Values from experiment

| formula | Young's modulus [GPa], experimental |
|---|---|
| Au (film, electrodeposit from sulfite bath with hardening additive, 298 K) | 74 |
| TiN (film, deposited hard coating) | 312 |
| TiNiSn (polycrystal, half-Heusler, hot-pressed) | 171.6 |
| Si ((100) face, face is wafer orientation) | 130 |